When Fe (Fm-3m, γ, fcc, for Fe-Fe, 1634 K) is measured, the bond length is 2.6029 Å.

When Pt(NH3)4PtCl4 (P4/mnc, Magnus green salt, tetragonal, for Pt-N) is measured, the bond length is 2.06 Å.

Researchers measured ZrNiH3 (orthorhombic, for Zr-H) and found that its bond length is 1.96 Å.

When H2O (ice Ic (cubic), for O-O, 143 K) is measured, the bond length is 2.75 Å.

Researchers measured Tc (hexagonal, to closest atom out of basal plane, for Tc-Tc) and found that its bond length is 2.7 Å.

Researchers measured CaH2 (orthorhombic, for Ca-H) and found that its bond length is 2.33 Å.

Researchers measured Cs2ZnBr4 (orthorhombic, shortest of three Zn-Br distances, for Zn-Br) and found that its bond length is 2.377 Å.

When K2BaNi(NO2)6 (for Ni-N) is measured, the bond length is 2.08 Å.

Researchers measured Mo6Se8 (R-3, rhombohedral, shortest intracluster distance, within Mo3 triangle, for Mo-Mo) and found that its bond length is 2.691 Å.

When Rb (Im-3m, bcc (A2), for Rb-Rb, 293 K) is measured, the bond length is 4.94 Å.

Researchers measured K3Dy(PO4)2 (P21/m, shortest P-O bond, P1-O3, for P-O, 296 K) and found that its bond length is 1.514 Å.

Researchers measured SiO2 (amorphous, lechatelierite, average Si-O distance, for Si-O) and found that its bond length is 1.62 Å.